Task: give the experimental result for Rh (elastic).
Answer: Debye temperature 478 K

Q: What Debye temperature has been measured for Ag2Se (298 K)?
A: 141 K.

Task: give the experimental result for W (calorimetric).
Answer: Debye temperature 306 K

Q: What Debye temperature has been measured for Sn (I41/amd, white, Debye fit to heat capacity where Cv is about half the Dulong-Petit value, calorimetric)?
A: 170 K.

Task: give the experimental result for Si (Fd-3m, 1e+18 carriers per cm³, diamond structure, low-temperature limit, boron-doped p-type, calorimetric).
Answer: Debye temperature 658 K

Q: What Debye temperature has been measured for N2 (solid, from heat capacity at T near half the Debye temperature, calorimetric)?
A: 70 K.

Q: What Debye temperature has been measured for Cr (fit where heat capacity is half the Dulong-Petit value, calorimetric)?
A: 460 K.

Task: give the experimental result for Sb (from low-temperature heat capacity, calorimetric).
Answer: Debye temperature 211 K